{"formula": "Sb2Te3", "source": "measured", "melting point [°C]": 620}
{"formula": "SeOF2 (Pca21, orthorhombic)", "source": "measured", "melting point [°C]": 15}
{"formula": "EuB6 (Pm-3m, cubic, CsCl type)", "source": "measured", "melting point [°C]": 2660}
{"formula": "H2SeO4", "source": "measured", "melting point [°C]": 62.4}
{"formula": "CaZrO3", "source": "measured", "melting point [°C]": 2345}
{"formula": "RbFeBr3 (P63/mmc, CsNiCl3 type, approximate, within 10 C)", "source": "measured", "melting point [°C]": 440}
{"formula": "Cr2O3 (R-3c, eskolaite)", "source": "measured", "melting point [°C]": 2435}
{"formula": "Hg(NO3)2(H2O)0.5 (melt decomposes)", "source": "measured", "melting point [°C]": 79}
{"formula": "NdB66 (Fm-3c, YB66 type, incongruent)", "source": "measured", "melting point [°C]": 2150}
{"formula": "TiP (incongruent, peritectic)", "source": "measured", "melting point [°C]": 1990}
{"formula": "Cd4GeSe6 (monoclinic, incongruent)", "source": "measured", "melting point [°C]": 863}
{"formula": "Li2Sr3 (incongruent)", "source": "measured", "melting point [°C]": 198}